Laboratory data

Experiments find that TbCoAl (P63/mmc, MgZn2 type) has a unit cell of a = 5.37 Å, c = 8.512 Å.
Experiments find that Cu7GeS5I (cubic) has a unit cell of a = 10.018 Å.
Experiment gives RbC8 (KC8 type) a unit cell of a = 4.94 Å, c = 22.73 Å.
Experiment gives Ba3(AsO4)2 (R-3m, trigonal) a unit cell of a = 5.774 Å, c = 21.204 Å.
Experiments find that NiAs (P63/mmc, NiAs type) has a unit cell of a = 3.61 Å, c = 5.02 Å.
Experiment gives NaRbS (P4/nmm, PbFCl type) a unit cell of a = 4.696 Å, c = 7.559 Å.
Experiments find that VF5 has a unit cell of a = 5.4 Å, b = 16.72 Å, c = 7.538 Å.
Experiment gives Hg4GeS6 (low-temperature, monoclinic) a unit cell of a = 12.345 Å.
Experiment gives HgS (α (cinnabar)) a unit cell of c = 9.495 Å.
Experiment gives ZnIn2S4 (polytype XII_a) a unit cell of c = 148.08 Å.
Experiments find that Pb(Mg0.33Ta0.67)O3 (perovskite) has a unit cell of a = 4.02 Å.
Experiment gives Fe0.35NbS2 (P6322) a unit cell of a = 5.76 Å, c = 12.19 Å.